Measured properties

According to lab measurements, SbOCl has a monoclinic angle β of 103.6 °.
In the laboratory, Ca2Mg5Si8O22(OH)2 (tremolite) shows a monoclinic angle β of 104.52 °.